Laboratory data

formula, source, density [g/cm³]
"(NH4)2SiF6 (P-3m1, bararite, measured specific gravity)", experimental, 2.15
"SiC (beta, whisker)", experimental, 3.15
"Ag (cubic, mineral specific gravity)", experimental, 10.5
"Ca2SiO4 (γ, orthorhombic, olivine structure)", experimental, 2.97
MnCl2(H2O)4 (283 K), experimental, 2.0146
"Al2O3 (R-3c, ruby, doped with 1.6e19 cm-3 Cr3+, 300 K)", experimental, 3.99
"Sn (white, tetragonal, 298 K)", experimental, 7.3
"FeCO3 (siderite, natural mineral, specific gravity)", experimental, 3.96
ThC (theoretical density), experimental, 10.67
InAs, experimental, 5.71
Ba4Sm7(Si12N23O)(BN3) (calculated from X-ray cell), experimental, 5.562
"GaS (P63/mmc, hexagonal)", experimental, 3.75
Lu2SiO5 (Ce-doped scintillator), experimental, 7.39
"K2MnF6 (P63mc, hexagonal)", experimental, 3.1
"KAl2BSi3O10(OH)2 (C2/c, boromuscovite-2M1, calculated from X-ray cell)", experimental, 2.89
"MnO (Fm-3m, manganosite, 298 K)", experimental, 5.368
"ZnCl2 (P21/c, γ, calculated from lattice parameters)", experimental, 2.98
In2S, experimental, 5.87
"SiO2 (α-cristobalite (high, cubic), at the transition temperature)", experimental, 2.229
KFe(SO4)2(H2O)12 (alum), experimental, 1.831
MnSnF8 (powder), experimental, 4.21
Pu (γ), experimental, 17.2
"Se (P21/c, α-Se8 (monoclinic), X-ray density, 293 K)", experimental, 4.4
"PuO2 (Fm-3m, fluorite, X-ray density for Pu atomic weight 244)", experimental, 11.662